Values from experiment

compound & method & static permittivity \\
\hline
Ba3.75Nd9.5Ti18O54 (ceramic, at microwave frequency) & experiment & 86 \\
KH2PO4 (tetragonal, point group -42m, unclamped, in the basal plane) & experiment & 42 \\
GaAs (substrate, typical value) & experiment & 13.1 \\
CuInSe2 (I-42d, chalcopyrite, low frequency) & experiment & 13.6 \\
TiO2 (P42/mnm, rutile, at high radio frequency, approximate, beyond range of comparison liquids, along c) & experiment & 174 \\
CaZrO3 (ceramic, at 11 GHz) & experiment & 30 \\
C (Fd-3m, diamond, CVD diamond) & experiment & 5.2 \\
Al2O3 (amorphous, film, anodic oxide on Al) & experiment & 9 \\
Pb0.91La0.09(Zr0.65Ti0.35)0.9775O3 (ceramic, at 10 kHz, 298 K) & experiment & 4650 \\
AlP (F-43m, sphalerite, derived from refractive index measurements) & experiment & 9.8 \\
SiO2 (amorphous, vitreous) & experiment & 3.81 \\
Zn1.1Ti0.033Zr0.067Fe1.8O4 (α) & experiment & 42 \\